Reported measurements

Mg0.6Zn0.25Mn0.45Fe1.7O4 (ceramic) was studied experimentally, and its Curie temperature equals 190 °C.

As measured, Co (α) is found to have a Curie temperature of 1142 °C.

Co was studied experimentally, and its Curie temperature equals 1119 °C.

As measured, Y3Al0.5Fe4.5O12 (garnet) is found to have a Curie temperature of 200 °C.

BaFe11.5Cu0.333Ta0.167O19 (P63/mmc, ceramic, M-type hexagonal ferrite) was studied experimentally, and its Curie temperature equals 416 °C.

LaFe10.99Co0.91Si1.1B0.2 was studied experimentally, and its Curie temperature equals 20 °C.

Ba2Co2Fe12O22 (Y-type hexagonal ferrite) was studied experimentally, and its Curie temperature equals 320 °C.

Sm0.7Zr0.3Fe10Si2 (I4/mmm, ThMn12 type, nominal composition) was studied experimentally, and its Curie temperature equals 312 °C.